Reported measurements

AlAs (F-43m, at 570 nm, zinc blende, close to the bandgap wavelength) | experimental | refractive index 3.2
LiK5Si2O7 (at 589 nm, least principal value) | experimental | refractive index 1.515
HIO3 (at 600 nm, α, least principal value) | experimental | refractive index 1.8409
Ca2B14O20(OH)6(H2O)5 (P21/c, at 589 nm, ginorite, least principal value) | experimental | refractive index 1.517
TiO2 (I41/amd, anatase, visible light) | experimental | refractive index 2.55
LiNaSO4 (at 589 nm, hexagonal, along c) | experimental | refractive index 1.495
ZrO2 (film, tetragonal, visible region, approximate) | experimental | refractive index 2.05
Na8KSi9O18(OH)9(H2O)19 (P21/c, at 589 nm, megacyclite, least principal value) | experimental | refractive index 1.46
Na2Fe(SO4)2(OH)(H2O)3 (Pnma, at 589 nm, sideronatrite, greatest principal value) | experimental | refractive index 1.586
Ca2MgSi2O7 (at 589 nm, akermanite, along c) | experimental | refractive index 1.639
GaP (at the band-gap energy) | experimental | refractive index 3.42
PbF2 (at 600 nm, cubic) | experimental | refractive index 1.7649
NaK3FeCl6 (R-3c, at 671 nm, rinneite, in the basal plane) | experimental | refractive index 1.5836
MgSO4(H2O)7 (at 589 nm, least principal value, 298 K) | experimental | refractive index 1.433
SiC (at 656.3 nm, uniaxial polytype, not named, in the basal plane) | experimental | refractive index 2.6296
(NH4)2HPO4 (at 589 nm, monoclinic, anisotropic crystal) | experimental | refractive index 1.52
GaAs (infrared) | experimental | refractive index 3.28
K2SeO4 (at 656 nm, orthorhombic, greatest principal value) | experimental | refractive index 1.5422
KH2PO4 (I-42d, at 546.1 nm, tetragonal, along c) | experimental | refractive index 1.4698
MgSe (Fm-3m, at 589 nm, halite type) | experimental | refractive index 2.48
BaSO4 (powder, at 589 nm, average index) | experimental | refractive index 1.64
Ca3Al2(OH)12 (Ia-3d, at 589 nm, katoite, synthetic) | experimental | refractive index 1.605
AlF3 (R32) | experimental | refractive index 1.376
ZnO (at 600 nm, along c) | experimental | refractive index 2.01